Measured properties

formula, source, shear modulus [GPa]
"Pt0.826Rh0.174 (10 wt% Rh, 1173 K)", measured, 63